Measured properties

[measured] RhSi: density = 8.513 g/cm³
[measured] BeO (bromellite, X-ray density): density = 3.0104 g/cm³
[measured] HgI2 (α): density = 6.36 g/cm³
[measured] Mg2SiO4 (forsterite, theoretical density): density = 3.22 g/cm³
[measured] ZrC (face-centred cubic, theoretical (full) density): density = 6.66 g/cm³
[measured] Li3Al(BO3)2 (P-1, calculated from X-ray cell): density = 2.388 g/cm³
[measured] ZrO2 (cubic, approximate): density = 6.09 g/cm³
[measured] LiAlSi4O10 (petalite, given as specific gravity): density = 2.4 g/cm³
[measured] FeTiO3 (ilmenite): density = 4.79 g/cm³
[measured] NaI (Tl-activated, about 0.1 mol%): density = 3.7 g/cm³
[measured] Ag3P11 (Cm, monoclinic, X-ray density): density = 3.88 g/cm³
[measured] In2Te3 (F-43m, α, zincblende type): density = 5.75 g/cm³